Measured properties

By experiment, one obtains for Bi (enthalpy of atomization from standard state, 298 K) a cohesive energy of 50 kcal/mol. Measurements on Sb (enthalpy of atomisation at 298 K, 298 K) yield a cohesive energy of 64 kcal/mol. By experiment, one obtains for Cs (heat of atomization at 25 C, 298 K) a cohesive energy of 19 kcal/mol. By experiment, one obtains for Rb (sublimation enthalpy at 298 K, 298 K) a cohesive energy of 20 kcal/mol. Measurements on Al (heat of vaporization to atoms) yield a cohesive energy of 75 kcal/mol. By experiment, one obtains for Sr (heat of sublimation) a cohesive energy of 39 kcal/mol. By experiment, one obtains for Sb a cohesive energy of 63 kcal/mol. By experiment, one obtains for Co (enthalpy of atomisation at 298 K, not 0 K, 298.15 K) a cohesive energy of 102 kcal/mol. By experiment, one obtains for Tl (sublimation energy, 0 K) a cohesive energy of 43 kcal/mol. Measurements on S (enthalpy of atomisation at 298 K, 298 K) yield a cohesive energy of 66 kcal/mol. By experiment, one obtains for Sc (heat of sublimation to free atoms, 298 K) a cohesive energy of 93 kcal/mol. Measurements on Rb (0 K) yield a cohesive energy of 19 kcal/mol. By experiment, one obtains for Sn (heat of atomisation at 298 K, 298 K) a cohesive energy of 72 kcal/mol. Measurements on Rb (enthalpy of atomisation at 298 K, 298.15 K) yield a cohesive energy of 19 kcal/mol. By experiment, one obtains for Ca (enthalpy of formation of atomic gas at 0 K, 0 K) a cohesive energy of 42 kcal/mol. Measurements on Ca (standard enthalpy of formation of gaseous atoms) yield a cohesive energy of 42 kcal/mol.